[experimental] Cd: melting point = 593.9 K
[experimental] CaBr2: melting point = 1038 K
[experimental] LuF3: melting point = 1457 K
[experimental] Sn (99.8+% pure): melting point = 505 K